Values from experiment

- Fe2O3 (R-3c, powder, haematite (α)): unit cell (measured) a = 5.03 Å, c = 13.74 Å
- La5Ni6In11 (Pr5Ni6In11 type): unit cell (measured) a = 14.64 Å, b = 14.67 Å, c = 4.44 Å